Measured properties

According to lab measurements, Zr0.5Hf0.5Fe2 (for Fe, 300 K) has a hyperfine field of 191 kOe. According to lab measurements, Fe78Si9B13 (amorphous, as-quenched ribbon, average over disordered Fe sites, for Fe, 298 K) has a hyperfine field of 259 kOe. In the laboratory, Pr2Fe17 (18h6 site, for Fe, 85 K) shows a hyperfine field of 263 kOe. In the laboratory, Ti0.5Fe2.5O4 (Fd-3m, spinel, B site Fe2.5+, for Fe, 298 K) shows a hyperfine field of 398 kOe. In the laboratory, CdCr2Se4 (isotropic part, for Cr, 4.2 K) shows a hyperfine field of 182 kOe. According to lab measurements, Fe0.951Ni0.049 (kamacite, phase in Bilibino meteorite, for Fe, 295 K) has a hyperfine field of 335.5 kOe. In the laboratory, Bi0.1Ca2.9Fe3.55V1.45O12 (Ia-3d, ceramic, garnet, tetrahedral site, for Fe, 298 K) shows a hyperfine field of 373.4 kOe. According to lab measurements, Ni0.53Fe2.43O4 (spinel, octahedral Fe3+ sextet, for Fe, 285 K) has a hyperfine field of 520 kOe.